FeBe₂ is metallic, so its energy gap is 0 eV.

K₂Fe₄O₇ has a 1.44 eV energy gap.